Measured properties

formula	melting point (measured) [K]
Dy	1685